Laboratory data

Measurements on RbH (Fm-3m, rock-salt) yield a density of 2.595 g/cm³. Measurements on Sb2S3 (Pnma, stibnite, mineral, from specific gravity) yield a density of 4.63 g/cm³. By experiment, one obtains for ZnSe (F-43m, zincblende) a density of 5.262 g/cm³. Measurements on Ni4B3 (monoclinic, theoretical density) yield a density of 7.43 g/cm³.